## Bi2O3 (α, 298 K)
Lab-measured results
heat capacity: 27.125 cal/(mol K)

## CrS1.17 (298 K)
Lab-measured results
heat capacity: 14.46 cal/(mol K)

## WO2 (298 K)
Lab-measured results
heat capacity: 13.32 cal/(mol K)

## ThS2 (Pnma, PbCl2 type, sample composition ThS1.974, 298 K)
Lab-measured results
heat capacity: 16.8 cal/(mol K)

## ZrO2 (amorphous)
Lab-measured results
heat capacity: 13.13 cal/(mol K)

## NaNO3 (II, 298 K)
Lab-measured results
heat capacity: 22.24 cal/(mol K)

## MgSO4 (296 to 372 K)
Lab-measured results
heat capacity: 26.7 cal/(mol K)

## KF (273 K)
Lab-measured results
heat capacity: 11.5 cal/(mol K)

## AuF3 (298 K)
Lab-measured results
heat capacity: 21.82 cal/(mol K)

## AgF(H2O)4 (285 K)
Lab-measured results
heat capacity: 50 cal/(mol K)

## Nd (P63/mmc, dhcp, 298 K)
Lab-measured results
heat capacity: 6.56 cal/(mol K)

## NbN (298 K)
Lab-measured results
heat capacity: 10.3 cal/(mol K)

## ZrO2 (monoclinic, 298 K)
Lab-measured results
heat capacity: 13.43 cal/(mol K)

## BaO (298 K)
Lab-measured results
heat capacity: 11.34 cal/(mol K)

## Na2B4O7 (amorphous, glass, 298 K)
Lab-measured results
heat capacity: 44.42 cal/(mol K)

## Pb (mean between 0 and 100 C, 273 to 373 K)
Lab-measured results
heat capacity: 6.43 cal/(mol K)